Values from experiment

Q: What cohesive energy has been measured for Cs (Im-3m, bcc, heat of sublimation)?
A: 18.7 kcal/mol.